When Nb0.18Re0.82 (I-43m, A12) is measured, the superconducting temperature is 8.89 K.